## SiC (P63mc, 6H, enthalpy of atomisation from thermochemical data, 298 K)
Experimental results
cohesive energy: 1240 kJ/mol

## Nd (atomisation enthalpy)
Experimental results
cohesive energy: 328 kJ/mol

## Re (atomisation enthalpy at 298.15 K, 298.15 K)
Experimental results
cohesive energy: 770 kJ/mol

## Tc (enthalpy of atomization at 25 C, 298 K)
Experimental results
cohesive energy: 650 kJ/mol

## CaSO4 (standard enthalpy of atomisation, 298 K)
Experimental results
cohesive energy: 2890 kJ/mol

## Ag (atomisation enthalpy at 298 K, 298 K)
Experimental results
cohesive energy: 285 kJ/mol

## Ge (heat of sublimation)
Experimental results
cohesive energy: 374 kJ/mol

## NH4NO3 (solid, enthalpy of atomisation at 298 K, 298 K)
Experimental results
cohesive energy: 2930 kJ/mol

## Sb (sublimation enthalpy at 298 K, 298 K)
Experimental results
cohesive energy: 264 kJ/mol

## P (enthalpy of atomization)
Experimental results
cohesive energy: 315 kJ/mol

## Mo (standard atomization enthalpy)
Experimental results
cohesive energy: 651 kJ/mol

## U (enthalpy of atomization at 298 K, 298 K)
Experimental results
cohesive energy: 523 kJ/mol

## SnS
Experimental results
cohesive energy: 682 kJ/mol

## Zn (atomisation enthalpy at 298 K from standard-state element, 298 K)
Experimental results
cohesive energy: 130 kJ/mol

## Sm (standard enthalpy of atomisation)
Experimental results
cohesive energy: 207 kJ/mol